Laboratory data

Nb3Sn (Pm-3n, A15, 1.7 um layers in multifilamentary Cu-Sn composite wire) | lab-measured | superconducting temperature 17.53 K
B4Ru4Sc (I41/acd, tI72 (B4LuRu4 type)) | lab-measured | superconducting temperature 7.2 K
Sn (isotopically enriched, average mass 123.0) | lab-measured | superconducting temperature 3.665 K
Eu1.85Ce0.15CuO4 (T', fired at 1100 C or above, annealed in argon) | lab-measured | superconducting temperature 12.9 K
YBa2Cu3.5O7.5 | lab-measured | superconducting temperature 94 K
Nb3S4 (hexagonal) | lab-measured | superconducting temperature 3.8 K
MoIr (atomically ordered) | lab-measured | superconducting temperature 8.8 K
Ta34Nb33Hf8Zr14Ti11 (zero magnetic field) | lab-measured | superconducting temperature 7.3 K
VN1.00 (Fm-3m, B1 (NaCl)) | lab-measured | superconducting temperature 8.9 K
Rb3C60 | lab-measured | superconducting temperature 30 K
LaRhSi2 (CeNiSi2 type) | lab-measured | superconducting temperature 3.42 K
HfV2 (Laves phase) | lab-measured | superconducting temperature 9.2 K
YBa2Cu3O7 (film, perovskite, zero-resistance end point, as-deposited sputtered film, oxygen content not determined) | lab-measured | superconducting temperature 78.2 K
ZrNCl0.7 (β (SmSI type), approximate value) | lab-measured | superconducting temperature 14 K
Tl2Ba2Ca2Cu3O10 (film, Tl-2223, on MgO, thalliated at 855 C) | lab-measured | superconducting temperature 117 K
WC (cubic, rapidly cooled from melt) | lab-measured | superconducting temperature 10 K
Li0.9Mo6O17 | lab-measured | superconducting temperature 2 K
Nb3Si (Pm-3n, A-15, approximate, shock-synthesised, stoichiometric) | lab-measured | superconducting temperature 18.5 K
Y3Ru4Ge13 (Pm-3n, Pm-3n cubic) | lab-measured | superconducting temperature 2.8 K
Zr0.64W0.36 (amorphous, film) | lab-measured | superconducting temperature 3.5 K
Ba0.6K0.4BiO3 (perovskite, from magnetic susceptibility) | lab-measured | superconducting temperature 28 K
TlBa2Ca3Cu4O11 (approximate, ideal formula) | lab-measured | superconducting temperature 110 K
V2Hf0.5Zr0.5H0.85 (Fd-3m, C15 cubic Laves, onset) | lab-measured | superconducting temperature 9.65 K
V (bcc) | lab-measured | superconducting temperature 5.13 K